{"formula": "Co1.6Zn0.4TiO4 (Fd-3m, ceramic, spinel)", "source": "experimental", "unit cell": "a = 8.445 Å"}
{"formula": "(NH4)3P3O9 (P21/n setting)", "source": "experimental", "unit cell": "a = 11.515 Å, b = 12.206 Å, c = 7.699 Å"}
{"formula": "TlGaSe2 (I4/mcm, TlSe type, high-pressure form II)", "source": "experimental", "unit cell": "a = 8.053 Å, c = 6.417 Å"}
{"formula": "Ti5Si3 (P63/mcm, Mn5Si3 type)", "source": "experimental", "unit cell": "c = 5.135 Å"}
{"formula": "GaTe (P63/mmc, GaS type)", "source": "experimental", "unit cell": "a = 4.06 Å, c = 16.96 Å"}
{"formula": "Rb2Hf(S2O7)3(H2SO4)", "source": "experimental", "unit cell": "a = 7.808 Å, b = 11.303 Å, c = 13.708 Å"}
{"formula": "Y1.12Bi1.89Fe5O12 (Ia-3d, garnet)", "source": "experimental", "unit cell": "a = 12.531 Å"}
{"formula": "Cu2(PO4)(OH) (libethenite)", "source": "experimental", "unit cell": "a = 8.1 Å, b = 8.45 Å, c = 5.91 Å"}
{"formula": "Ca2GdFe3O8 (orthorhombic vacancy-ordered perovskite)", "source": "experimental", "unit cell": "a = 5.42 Å, b = 11.288 Å, c = 5.5 Å"}
{"formula": "Ce2O2S (hexagonal)", "source": "experimental", "unit cell": "a = 4 Å, c = 6.82 Å"}
{"formula": "In0.2Sn6Bi1.8Se9 (orthorhombic)", "source": "experimental", "unit cell": "a = 4.181 Å, b = 13.799 Å, c = 31.953 Å"}
{"formula": "KHgP3O9 (NaBaP3O9 type)", "source": "experimental", "unit cell": "a = 11.164 Å, b = 12.46 Å, c = 5.622 Å"}
{"formula": "Np (β, tetragonal, high-temperature phase)", "source": "experimental", "unit cell": "a = 4.894 Å, c = 3.386 Å"}
{"formula": "Cu4NiSi2S7 (monoclinic)", "source": "experimental", "unit cell": "a = 11.551 Å, b = 5.313 Å, c = 8.165 Å"}
{"formula": "Cu4Bi5S10 (cuprobismutite homologue N=1)", "source": "experimental", "unit cell": "a = 17.54 Å, b = 3.93 Å, c = 12.85 Å"}
{"formula": "ZnCuAs (C1)", "source": "experimental", "unit cell": "a = 5.87 Å"}